formula	saturation magnetisation (experimental) [T]
Ni0.973Co0.027Mn0.02Fe1.9O4 (polycrystal, corrected to X-ray density, 298 K)	0.332
Y2.0Tm1.0Fe4.0Ga1.0O12 (film, garnet, LPE film on {111} garnet substrate, 298 K)	0.0148
Fe2O3 (maghemite, approximate value)	0.547
Fe (saturation flux density, 99.9% pure iron)	2.16
Fe2O3 (spinel, cation-deficient spinel, varies with heat treatment and atmosphere)	0.524
Fe78B13Si9 (amorphous, saturation induction Bs, 298 K)	1.56
MnFe2O4 (jacobsite)	0.513
Fe0.56Ni0.44 (45% Ni permalloy, taken as weight percent)	1.6
YFe11Mo (tetragonal)	1.12
Y2.97Dy0.03Fe5O12 (polycrystal, garnet, 298 K)	0.178
Co0.4Fe0.6 (film, electrodeposited with boron reducer, annealed at 200 C)	2.43
Gd (0 K)	2.652
Y2Fe14B (300 K)	1.41
Fe0.775Al0.225 (slow-cooled to room temperature)	1.29
Co (hexagonal)	1.818
Ni0.35Zn0.65Fe2O4 (polycrystal)	0.4
GdFeO3 (orthoferrite, weak net moment of canted antiferromagnet)	0.00942
Eu1.5Gd1.5Al0.5Fe4.5O12 (Ia-3d, garnet, flux-grown)	0.0219
Fe (polycrystal, ingot iron, about 99.75% pure)	2.15
Fe2O3 (γ, spinel type)	0.5
Fe3O4 (Fd-3m, spinel, 293 K)	0.6
Eu3Fe5O12 (garnet, 300 K)	0.11
Ni0.776Fe0.224 (nominal 78.5% Ni by weight, quenched from 600 C)	1.08
Mg0.95Fe2.05O4 (polycrystal, spinel, 299 K)	0.165